[measured] EuTe: unit cell = a = 6.598 Å
[measured] YbMn0.25Cr0.75O3 (orthorhombic): unit cell = a = 5.19 Å, b = 5.55 Å, c = 7.46 Å
[measured] NaFe(AsO4)F (maxwellite): unit cell = a = 7.161 Å, b = 8.78 Å, c = 6.687 Å
[measured] PtSn (P63/mmc, NiAs type): unit cell = a = 4.11 Å
[measured] SrB6 (Pm-3m, CaB6 type, 300 K): unit cell = a = 4.198 Å
[measured] ZnSiAs2 (I-42d, chalcopyrite, 300 K): unit cell = a = 5.612 Å, c = 10.887 Å
[measured] Fe2(SO4)3(H2O)11 (quenstedtite): unit cell = a = 6.184 Å, b = 23.6 Å, c = 6.539 Å
[measured] NaNiF3 (post-perovskite (CaIrO3 type)): unit cell = a = 3.025 Å, b = 10.054 Å, c = 7.399 Å